Experimental results

As measured, Bi12GeO20 (298 K) is found to have a longitudinal speed of sound of 3.4 km/s.
CaMgSi2O6 (diopside, mean value for mineral) was studied experimentally, and its longitudinal speed of sound equals 7.8 km/s.
CaWO4 (tetragonal, Hill average of measured adiabatic single-crystal elastic constants, 295 K) was studied experimentally, and its longitudinal speed of sound equals 4.6 km/s.
As measured, Ag (approximate) is found to have a longitudinal speed of sound of 3.6 km/s.
K (along [110], 190 K) was studied experimentally, and its longitudinal speed of sound equals 2.7 km/s.
As measured, InP (F-43m, zincblende, along [110]) is found to have a longitudinal speed of sound of 5.1 km/s.
SrO (Hill average of single-crystal elastic constants, 80 K) was studied experimentally, and its longitudinal speed of sound equals 5.9 km/s.
As measured, Nb3Sn (24.5 at.% Sn, along [110], 300 K) is found to have a longitudinal speed of sound of 5 km/s.